Values from experiment

## Cu (average value)
Experimental results
heat capacity: 24.8 J/(mol K)

## Mn (alpha, 298.15 K)
Experimental results
heat capacity: 26.299 J/(mol K)

## Mg (P63/mmc, hcp, mean over 0-100 C, 273 to 373 K)
Experimental results
heat capacity: 25.3 J/(mol K)

## S (amorphous, 293 K)
Experimental results
heat capacity: 23.5 J/(mol K)

## Na2B4O7(H2O)10 (mean over the temperature range, 292 to 323 K)
Experimental results
heat capacity: 615 J/(mol K)

## ZnCr2O4 (298 K)
Experimental results
heat capacity: 143.36 J/(mol K)

## U (mean over 0-100 C, 273 to 373 K)
Experimental results
heat capacity: 27.8 J/(mol K)

## InN (298 K)
Experimental results
heat capacity: 41.7 J/(mol K)

## Na (Im-3m, bcc, 298 K)
Experimental results
heat capacity: 28.4 J/(mol K)

## LiNbO3
Experimental results
heat capacity: 90 J/(mol K)

## TiO2 (I41/amd, anatase, 298 K)
Experimental results
heat capacity: 55.183 J/(mol K)

## MnTiO3 (298 K)
Experimental results
heat capacity: 100.1 J/(mol K)